Measured properties

Sn (film, matt electroplated coating) | experimental | Vickers hardness 8 kgf/mm²
Fe0.9799Rh0.0201 (188 K) | experimental | Vickers hardness 129 kgf/mm²
Si3N4 (P63, (100) face, β, HV 0.3) | experimental | Vickers hardness 2610 kgf/mm²
Ho (P63/mmc, hcp) | experimental | Vickers hardness 42 kgf/mm²
Au (polycrystal, annealed pure gold, approximate) | experimental | Vickers hardness 25 kgf/mm²
Al30.5Co16Cr18.5Fe16.5Mn5Ni13.5 (nominal composition) | experimental | Vickers hardness 522 kgf/mm²
Bi0.92Pb0.04Ag0.02Se0.86S0.14 (nevskite, average of natural mineral grains) | experimental | Vickers hardness 90 kgf/mm²
Pt0.9232Ti0.0768 (polycrystal, solution treated and water quenched) | experimental | Vickers hardness 180 kgf/mm²
Al2O3 (ceramic, typical sintered body) | experimental | Vickers hardness 1900 kgf/mm²
Mo (Im-3m, bcc, annealed) | experimental | Vickers hardness 230 kgf/mm²
FeAs2 (löllingite, natural mineral, mean of reported values) | experimental | Vickers hardness 742 kgf/mm²
Fe0.736Si0.165Al0.099 (approximate, Sendust 9.6 wt% Si, 5.5 wt% Al) | experimental | Vickers hardness 500 kgf/mm²
HfB2 (HV 0.05 (50 gf load)) | experimental | Vickers hardness 2900 kgf/mm²
LuC2 (polycrystal, arc-melted, 50-300 g load, under oil) | experimental | Vickers hardness 600 kgf/mm²
Pt0.908Ru0.092 (5 wt% Ru) | experimental | Vickers hardness 130 kgf/mm²
Y (polycrystal, approximate, evaluated value, 298 K) | experimental | Vickers hardness 60 kgf/mm²